Laboratory data

## Co2MnTi0.25Sn0.75
Experimental results
Curie temperature: 480 K

## Pr0.8Ca0.2CoO3 (Pnma, orthorhombic perovskite)
Experimental results
Curie temperature: 15 K

## Ho (P63/mmc, hcp, cone state below)
Experimental results
Curie temperature: 20 K

## Ca2FeMoO6 (B-site ordered perovskite)
Experimental results
Curie temperature: 377 K

## Fe (crystalline)
Experimental results
Curie temperature: 1042 K

## LiHoF4 (I41/a, scheelite)
Experimental results
Curie temperature: 1.53 K

## UFe4P12 (Im-3, filled skutterudite)
Experimental results
Curie temperature: 3.1 K

## AlDyNi4 (P6/mmm, polycrystal, CaCu5 type)
Experimental results
Curie temperature: 14 K